According to lab measurements, Bi0.34Ca2.66Fe3.67V1.33O12 (Ia-3d, garnet, dodecahedral mixed site average, longer of two distances, for (Bi,Ca)-O) has a bond length of 2.53 Å.